[experimental] Ag2AsS2 (P2/c, at 540 nm, dervillite): reflectance = 22.2 %
[experimental] Ir (at 1000 nm): reflectance = 78 %
[experimental] GaP (at 1800 nm): reflectance = 26 %
[experimental] InSb (at 248 nm): reflectance = 53 %
[experimental] InSb (F-43m, at 20000 nm, zincblende): reflectance = 35 %
[experimental] FeAl2O4 (Fd-3m, at 546 nm, hercynite): reflectance = 8 %
[experimental] Cr (at 480 nm): reflectance = 65.3 %
[experimental] Pb4FeSb6S14 (at 546 nm, jamesonite, R1, minimum reflectance polarisation, in air): reflectance = 36.4 %
[experimental] Au (at 600 nm, 1273 K): reflectance = 75 %
[experimental] Cu2Se (at 400 nm, berzelianite, cubic, natural mineral): reflectance = 25.8 %
[experimental] Cu9S8 (at 580 nm, yarrowite, R1, lower-reflectance polarisation): reflectance = 7.51 %
[experimental] NaCrS2 (R-3m, at 580 nm, caswellsilverite, R1 of anisotropic grain, polarised light): reflectance = 32.5 %
[experimental] Pb3Bi2S6 (at 589 nm, xilingolite, R1, lower of two polarised values): reflectance = 40.9 %
[experimental] Pb14As6S23 (at 584 nm, jordanite, natural mineral, least principal value): reflectance = 36.8 %
[experimental] FeSb2S4 (at 546 nm, berthierite, R2, higher-reflectance polarisation, in air): reflectance = 42.3 %
[experimental] PbS (Fm-3m, at 470 nm, galena): reflectance = 46.3 %
[experimental] Fe0.898S (at 470 nm, hexagonal pyrrhotite, 47.3 at. % metals, along c): reflectance = 36.2 %
[experimental] TiO2 (P42/mnm, rutile, visible light): reflectance = 21 %
[experimental] Cu2FeSnS4 (at 700 nm, stannite, maximum): reflectance = 27 %
[experimental] AgAsS2 (R-3, at 700 nm, trechmannite, R2, lower of two polarised reflectances): reflectance = 19.9 %
[experimental] BeO (at 12900 nm, reststrahlen peak maximum, 298 K): reflectance = 98 %
[experimental] Fe2O3 (at 700 nm, hematite, maximum): reflectance = 26 %
[experimental] Ni4.77As2 (at 700 nm, orcelite, polished section): reflectance = 59 %
[experimental] Au (film, at 400 nm): reflectance = 38.7 %